Values from experiment

| composition | cohesive energy [kcal/mol], measured |
|---|---|
| Rb (heat of sublimation to free atoms, 298 K) | 20.5 |
| Pb (molar heat of sublimation) | 46.34 |
| Cd (sublimation enthalpy at 298 K, 298 K) | 26.8 |
| GaSb | 134 |
| Bi (enthalpy of atomisation at 298 K, 298.15 K) | 49.5 |
| Fe (heat of vaporisation of the crystal) | 96.5 |
| Al (sublimation enthalpy at 25 °C, 298 K) | 76.9 |
| Cs (tabulated as atomization energy of the element) | 18.7 |